According to lab measurements, AgBr (Fm-3m, NaCl type) has a melting point of 430 °C. In the laboratory, Ta shows a melting point of 2977 °C. In the laboratory, YC2 (approximate) shows a melting point of 2400 °C. According to lab measurements, Pb (99.9% purity) has a melting point of 325.6 °C. According to lab measurements, ZrO2 (ceramic, listed for yttria-stabilised Y-TZP) has a melting point of 2680 °C. According to lab measurements, TlCdBr3 has a melting point of 398 °C. According to lab measurements, SiO2 (β-cristobalite) has a melting point of 1720 °C. According to lab measurements, SnBr2 has a melting point of 231 °C. According to lab measurements, SiO2 (β-quartz, metastable, superheated on fast heating) has a melting point of 1600 °C. According to lab measurements, Pt0.826Rh0.174 (nominal 10 wt% Rh) has a melting point of 1850 °C. In the laboratory, UO2 (approximate) shows a melting point of 2800 °C. In the laboratory, Zn2TiO4 shows a melting point of 1549 °C.